{"formula": "PuP", "source": "experimental", "melting point [K]": 2870}
{"formula": "SnSe (Pnma, orthorhombic)", "source": "experimental", "melting point [K]": 1130}
{"formula": "CdSe (P63mc, wurtzite)", "source": "experimental", "melting point [K]": 1530}
{"formula": "H2 (solid)", "source": "experimental", "melting point [K]": 14}
{"formula": "Nd (Im-3m, β, bcc)", "source": "experimental", "melting point [K]": 1290}
{"formula": "LiBO2", "source": "experimental", "melting point [K]": 1110}
{"formula": "S (I, monoclinic)", "source": "experimental", "melting point [K]": 392}
{"formula": "CoSb3 (Im-3, cubic)", "source": "experimental", "melting point [K]": 1130}
{"formula": "ZrO2", "source": "experimental", "melting point [K]": 2900}
{"formula": "Si (diamond cubic)", "source": "experimental", "melting point [K]": 1680}
{"formula": "In2O3 (bcc)", "source": "experimental", "melting point [K]": 2180}
{"formula": "RbNbCl6", "source": "experimental", "melting point [K]": 653}